[measured] InN: density = 6.9 g/cm³
[measured] PbSO4 (Pnma, anglesite, from specific gravity): density = 6.4 g/cm³
[measured] Fe3(AsO4)2(H2O)8 (parasymplesite): density = 3.1 g/cm³
[measured] MoS2 (P63/mmc, C7 type, X-ray density): density = 5 g/cm³
[measured] Pb9Cu8Ag3Cl21(OH)16(H2O) (I4/mmm, boleite): density = 5.1 g/cm³
[measured] Fe0.990Si0.010: density = 7.8 g/cm³
[measured] PbF4 (293 K): density = 6.7 g/cm³
[measured] TiBr2 (P-3m1, CdI2 type): density = 4.7 g/cm³
[measured] CoAs3 (skutterudite, cubic, mineral, specific gravity): density = 6.5 g/cm³
[measured] Al2SiO5 (kyanite): density = 3.6 g/cm³
[measured] Co (hcp): density = 8.9 g/cm³
[measured] FeAsS (arsenopyrite): density = 6.2 g/cm³